Values from experiment

formula, source, Young's modulus [GPa]
"SiO2 (amorphous, fused quartz, 293 K)", experimental, 72
Be (polycrystal), experimental, 305
"SiO2 (amorphous, fused silica, bulk)", experimental, 70
ZnS (multispectral grade), experimental, 74
Fe3O4, experimental, 200
Mo (bcc), experimental, 326
"Si (polycrystal, LPCVD polysilicon film, deposited at 560 C)", experimental, 147
Au, experimental, 79
"SiO2 (amorphous, fused silica, bulk)", experimental, 73
Sn (tetragonal), experimental, 50
Cu (commercial-purity copper CW004A), experimental, 130
"AlN (ceramic, typical substrate value)", experimental, 269
"MoS2 (monolayer, effective modulus, uncertainty 100 GPa)", experimental, 270
"Fe (α, minimum over crystal directions)", experimental, 132
Al61Cr12Ti27, experimental, 178
Ge (298 K), experimental, 132
"W (polycrystal, sintered bar)", experimental, 345
"Ni (commercially pure, 293 K)", experimental, 207
"Cu (polycrystal, cast block, average over directions)", experimental, 106
Cu0.804Zn0.196 (20 wt% Zn), experimental, 120
"SiO2 (amorphous, drawn fibre, 20 um diameter, +/-20%)", experimental, 76
"B4C (whisker, along whisker axis)", experimental, 480
"Al18B4O33 (orthorhombic, whisker, along its axis)", experimental, 400
"W (polycrystal, drawn wire)", experimental, 420
"Ti (P63/mmc, polycrystal, hcp)", experimental, 115
"Ti3AlC2 (polycrystal, fine-grained)", experimental, 304
"Sn (interpolated between 288 and 318 K, 300 K)", experimental, 48
HfC, experimental, 460
Mg17Al12, experimental, 72
"SiO2 (amorphous, fused quartz, 9 micron quartz fibre)", experimental, 73
"Mg (low reliability, 293 K)", experimental, 44
"SiC (ceramic, α, sintered, 298 K)", experimental, 406